Experimental results

In the laboratory, NaI shows a linear thermal expansion coefficient of 48 10⁻⁶/K.
According to lab measurements, Cu (973 K) has a linear thermal expansion coefficient of 20.7 10⁻⁶/K.
In the laboratory, ZrO2 (monoclinic, along a) shows a linear thermal expansion coefficient of 7.16 10⁻⁶/K.
In the laboratory, Fe (average coefficient, 298 K) shows a linear thermal expansion coefficient of 12.3 10⁻⁶/K.
According to lab measurements, ReO3 (Pm-3m, ReO3 type, 300 K) has a linear thermal expansion coefficient of 1.7 10⁻⁶/K.
In the laboratory, Ti6O (300 to 400 K) shows a linear thermal expansion coefficient of 4.5 10⁻⁶/K.
According to lab measurements, ThO2 (2000 K) has a linear thermal expansion coefficient of 12.1 10⁻⁶/K.
In the laboratory, W (Im-3m, bcc) shows a linear thermal expansion coefficient of 5.5 10⁻⁶/K.
According to lab measurements, SiO2 (polycrystal, low quartz, 273 to 393 K) has a linear thermal expansion coefficient of 11.8 10⁻⁶/K.
According to lab measurements, Ga (orthorhombic, along c, 273 to 293 K) has a linear thermal expansion coefficient of 16.5 10⁻⁶/K.
In the laboratory, SiC (whiskers, typical manufacturer value) shows a linear thermal expansion coefficient of 4.5 10⁻⁶/K.
According to lab measurements, Tl (polycrystal, 273 to 373 K) has a linear thermal expansion coefficient of 29.4 10⁻⁶/K.
According to lab measurements, Tm (300 K) has a linear thermal expansion coefficient of 11 10⁻⁶/K.
In the laboratory, Pu (polycrystal, δ' (body-centered tetragonal), ordinary purity, polycrystal average from measured axial coefficients) shows a linear thermal expansion coefficient of -60.8 10⁻⁶/K.
According to lab measurements, Ti (P63/mmc, hcp, 298 to 773 K) has a linear thermal expansion coefficient of 10.5 10⁻⁶/K.
According to lab measurements, SiO2 (amorphous, type II silica glass, 273 to 573 K) has a linear thermal expansion coefficient of 0.566 10⁻⁶/K.
In the laboratory, Mg (in the basal plane, 293 to 373 K) shows a linear thermal expansion coefficient of 26.1 10⁻⁶/K.
According to lab measurements, SiC (ceramic, hot pressed) has a linear thermal expansion coefficient of 4.8 10⁻⁶/K.
According to lab measurements, KY(WO4)2 (C2/c, along p (optical indicatrix axis)) has a linear thermal expansion coefficient of 1.9 10⁻⁶/K.
According to lab measurements, C (Fd-3m, diamond, 303 K) has a linear thermal expansion coefficient of 0.997 10⁻⁶/K.
According to lab measurements, Ta (400 K) has a linear thermal expansion coefficient of 6.5 10⁻⁶/K.
In the laboratory, Si3N4 (whiskers, typical manufacturer value) shows a linear thermal expansion coefficient of 2.5 10⁻⁶/K.
In the laboratory, Si3N4 (ceramic, sintered, typical commercial, 293 to 1273 K) shows a linear thermal expansion coefficient of 3.5 10⁻⁶/K.
In the laboratory, Na (300 K) shows a linear thermal expansion coefficient of 71.5 10⁻⁶/K.